Experimental results

- Pd0.9421Ir0.0579: density (experimental) 12.6 g/cm³
- NaB15 (Imma): density (experimental) 2.44 g/cm³
- UO2 (Fm-3m, fluorite): density (experimental) 10.949 g/cm³
- HgTe (F-43m, zincblende): density (experimental) 8.07 g/cm³